Measured properties

compound & method & density [g/cm³] \\
\hline
Mg2(CO3)(OH)2(H2O)3 (artinite, from specific gravity) & experiment & 2.02 \\
NaIO3 (Pnma, orthorhombic, approximate) & experiment & 4.26 \\